Laboratory data

## ThSi2 (α, tetragonal, theoretical density)
Measured results
density: 7.79 g/cm³

## Lu2Hf2O7 (cubic, Ce-doped scintillator host)
Measured results
density: 9.4 g/cm³

## Fe0.229Ni0.771
Measured results
density: 8.6 g/cm³

## BaAl2Si2O8(H2O) (P21, cymrite, calculated from X-ray cell)
Measured results
density: 3.447 g/cm³

## Gd2B5 (monoclinic, theoretical density)
Measured results
density: 6.74 g/cm³

## Pr (Im-3m, bcc)
Measured results
density: 6.64 g/cm³

## Hf (P63/mmc, α, 298 K)
Measured results
density: 13.35 g/cm³

## LiSrAlF6 (P-31c, Cr3+-doped laser crystal)
Measured results
density: 3.42 g/cm³

## Cr7C3 (P31c, trigonal)
Measured results
density: 6.848 g/cm³

## CsSnCl3 (P21/c, monoclinic, directly measured density)
Measured results
density: 3.45 g/cm³

## HfSiO4 (I41/amd, hafnon, zircon type, from X-ray cell)
Measured results
density: 6.976 g/cm³

## AlPO4(H2O)2 (variscite, specific gravity of mineral)
Measured results
density: 2.5 g/cm³

## Yb (cubic, form stable up to 789 C)
Measured results
density: 6.9654 g/cm³

## MnUO4 (Imma, directly measured, about 2% below X-ray density)
Measured results
density: 7.38 g/cm³

## RbZr2(PO4)3 (directly measured density)
Measured results
density: 3.51 g/cm³

## NaClO3 (298 K)
Measured results
density: 2.485 g/cm³